{"formula": "UN1.73 (body-centred cubic)", "source": "experimental", "magnetic order": "antiferromagnetic"}
{"formula": "La0.75Ca0.25MnO3 (orthorhombic O*)", "source": "experimental", "magnetic order": "ferromagnetic"}
{"formula": "Tb (at low temperature)", "source": "experimental", "magnetic order": "ferromagnetic"}
{"formula": "KMnF3 (perovskite)", "source": "experimental", "magnetic order": "antiferromagnetic"}
{"formula": "Fe1.86Al1.14O4 (Fd-3m, spinel, Néel P-type)", "source": "experimental", "magnetic order": "ferrimagnetic"}
{"formula": "ErTiO3 (collinear)", "source": "experimental", "magnetic order": "ferrimagnetic"}
{"formula": "Gd17Co83 (amorphous, film)", "source": "experimental", "magnetic order": "ferrimagnetic"}
{"formula": "Ba3CoSb2O9 (120° structure in the ab-plane, zero field)", "source": "experimental", "magnetic order": "antiferromagnetic"}